Measured properties

| composition | standard entropy [cal/(mol K)], experimental |
|---|---|
| Li2SO4(H2O) (298 K) | 39.1 |
| W2C (298 K) | 19.5 |
| Al (Fm-3m, fcc) | 6.789 |
| BiOCl (298 K) | 24.5 |
| KMg3AlSi3O10F2 (fluor-phlogopite) | 75.9 |
| BeCl2 | 20.5 |
| Hg2I2 (298 K) | 57.2 |
| I2 (298 K) | 27.9 |
| LiNO3(H2O)3 (298 K) | 53.4 |
| UB12 (298 K) | 33.4 |
| C (graphite, 298 K) | 1.36 |
| Ba2Si3O8 (298 K) | 61.7 |
| CrF3 (298 K) | 22.44 |
| UO2.33 (α, 298 K) | 19.73 |
| (NH4)2SiF6 (hexagonal, 298 K) | 66.98 |
| SiO2 (β, low-temperature form, labelled β in source, 298 K) | 10.06 |